[experimental] Rb: Grüneisen parameter = 1.67
[experimental] Fe (Im-3m, bcc, from thermal expansion, bulk modulus and heat capacity): Grüneisen parameter = 1.7
[experimental] KCl (derived from expansion, compressibility and heat capacity): Grüneisen parameter = 1.6
[experimental] Cu (from cV/beta extrapolated to 0 K): Grüneisen parameter = 1.94